[lab-measured] CdP2 (7e+16 carriers per cm³, n-type, electrochemically deposited metal, cleaved surface, with Ni): Schottky barrier for electrons = 0.83 eV
[lab-measured] Ga2O3 (C2/m, 1.1e+17 carriers per cm³, β, n-type, ideality factor 1.03, with Pt): Schottky barrier for electrons = 1.58 eV
[lab-measured] Ge (n-type, highest reported value, with Fe, 300 K): Schottky barrier for electrons = 0.42 eV
[lab-measured] GaAs (film, 1e+16 carriers per cm³, n-type epilayer, conventional diode without p-layer, with Ti): Schottky barrier for electrons = 0.83 eV